Reported measurements

formula	Curie temperature (experimental) [K]
Ba3Co2Fe24O41 (ferroxplana)	683
CuFe1.8Ga0.2O4 (slowly cooled)	681
ErNiBC (LuNiBC type)	4.5
Fe1.58Ge	470